{"formula": "Hf2TlC (211 MAX phase)", "source": "lab-measured", "unit cell": "a = 3.32 Å, c = 14.62 Å"}
{"formula": "SiO2 (α cristobalite)", "source": "lab-measured", "unit cell": "a = 4.971 Å, c = 6.918 Å"}
{"formula": "CaAlF5 (jakobssonite)", "source": "lab-measured", "unit cell": "a = 8.601 Å, b = 6.29 Å, c = 7.219 Å"}
{"formula": "Cr(NH3)6(ClO4)3", "source": "lab-measured", "unit cell": "a = 11.54 Å"}
{"formula": "Mn2VAl (Fm-3m, L2_1)", "source": "lab-measured", "unit cell": "a = 5.897 Å"}
{"formula": "YIr1.1Sn3.1 (cubic, approximate composition)", "source": "lab-measured", "unit cell": "a = 13.773 Å"}
{"formula": "Na12Ca12Mg11(AlO2)59(SiO2)133(H2O)235 (Fd-3m, faujasite, typical hydrated composition, cations vary)", "source": "lab-measured", "unit cell": "a = 24.67 Å"}
{"formula": "DyCl3(H2O)6 (298 K)", "source": "lab-measured", "unit cell": "a = 9.596 Å"}